- (NH4)3FeF6 (cubic): unit cell (lab-measured) a = 9.1 Å
- Mn3O4 (tetragonal spinel, pseudocubic spinel cell, 1073 K): unit cell (lab-measured) a = 8.15 Å, c = 9.54 Å